B4Rh4Tm
Gap: 0 eV

Ti2Rh
Gap: 0 eV

RhMo
Gap: 0 eV

Pb2Rh
Gap: 0 eV